| compound | exciton binding energy [meV], experimental |
|---|---|
| Ge (indirect exciton, upper level of split ground state, 4.2 K) | 3.14 |
| CdS (B exciton, 1.8 K) | 27 |
| LiH (from 1s-2s splitting, hydrogen-like formula, 2 K) | 42 |
| InP (1.6 K) | 5.1 |
| ZnO (P63mc, wurtzite, A exciton) | 59.7 |
| BaO | 56 |
| NaI (Frenkel exciton) | 300 |
| Cu2O (n=1 ground state, includes central-cell correction) | 150 |
| GaN (P63mc, wurtzite, A exciton) | 26.1 |
| Ge (ground state n = 1) | 4.15 |
| MgO | 89 |
| GaN (film, free exciton) | 26.4 |